compound	microindentation hardness (experimental) [kgf/mm²]
Ni2Si (1023 K)	120
MoB (β, 50 g load)	2500
ZrN (load 50 g)	1520
WC (hexagonal)	1780
NbP (tetragonal)	374
AgGaTe2 (I-42d, polycrystal, chalcopyrite)	180
BeO (average over anisotropy, 300 K)	1400
NbC (before irradiation)	1400